- Na3AlF6 (visible spectrum): refractive index (experimental) 1.3
- CaTeO2(CO3) (Pbca, at 589 nm, mroseite, least principal value): refractive index (experimental) 1.8
- Mn5(OH)4(AsO4)2 (P212121, at 589 nm, arsenoclasite, greatest principal value): refractive index (experimental) 1.8
- Ca2Fe5Si8O22(OH)2 (C2/m, at 589 nm, ferrotremolite, least principal value): refractive index (experimental) 1.7
- LiNbO3 (R3c, at 633 nm, congruent composition, in the basal plane): refractive index (experimental) 2.3
- Na4P2O7(H2O)10 (at 589 nm, monoclinic): refractive index (experimental) 1.5
- Ge (approximate): refractive index (experimental) 4.1
- FeSO4(H2O)4 (P21/c, at 589 nm, rozenite, greatest principal value): refractive index (experimental) 1.5